The band gap in HgO amounts to about 2.2 eV. The accepted value for the band gap of HgSb4S8 is about 1.68 eV.